Reported measurements

Q: What refractive index has been measured for HgGa2S4 (at 1076 nm, along c)?
A: 2.432.